Values from experiment

compound & method & electron affinity [eV] \\
\hline
Si (heavily doped n-type, approximate) & experiment & 4 \\
K3Sb (cubic, p-type) & experiment & 0.9 \\
Ag2S & experiment & 3.7 \\
Cs2O (approximate) & experiment & 0.6 \\
Mn2V2O7 (film, intrinsically n-doped film) & experiment & 3.9 \\
Ga0.47In0.53As (F-43m, zincblende, 300 K) & experiment & 4.6 \\
LiNbO3 & experiment & 1.5 \\
TiO2 & experiment & 4.1 \\